Measured properties

composition & method & unit cell \\
\hline
Ba(Nd0.5Nb0.5)O3 (perovskite, (NH4)3FeF6 structure) & experiment & a = 8.54 Å \\
Bi0.9Pb0.1FeO3 (Pm-3m, powder, cubic perovskite) & experiment & a = 3.958 Å \\
U2MnN3 & experiment & a = 3.722 Å, b = 3.327 Å, c = 12.214 Å \\
CaTiO(SiO4) (titanite) & experiment & a = 7.066 Å, b = 8.705 Å, c = 6.561 Å \\
Cu0.909Sn0.091 (Fm-3m, fcc (A1), solubility limit of solid solution) & experiment & a = 3.702 Å \\
Ca9Si6O18H2(OH)8(H2O)6 (jennite, A-centred monoclinic subcell) & experiment & a = 9.947 Å, b = 3.642 Å, c = 21.37 Å \\
K2ZrSi3O9 (P63/m, wadeite) & experiment & a = 6.89 Å, c = 10.18 Å \\
AgCuSe (orthorhombic, 373 K) & experiment & a = 4.11 Å, b = 20.481 Å, c = 6.307 Å \\
PaAs (Fm-3m, NaCl type) & experiment & a = 5.756 Å \\
Zn67.7Mg16.3Yb16.0 ((Zn,Mg)5RE type, hexagonal) & experiment & a = 9.062 Å, c = 9.449 Å \\
Ti (P63/mmc, hcp) & experiment & a = 2.958 Å \\
InGaCuO4 (R-3m, (1,1)-type) & experiment & c = 24.82 Å \\